Measured properties

## Ag (interconnect wire)
Experimental results
Young's modulus: 76 GPa